Laboratory data

CeS (293 K) | measured | thermal conductivity 9.41 W/(m K)
Cu (ETP copper, 99.95% pure, 100 K) | measured | thermal conductivity 445 W/(m K)
Cr2GeC (211 MAX phase, 298 K) | measured | thermal conductivity 22 W/(m K)
GaP (p-type, 250 K) | measured | thermal conductivity 140 W/(m K)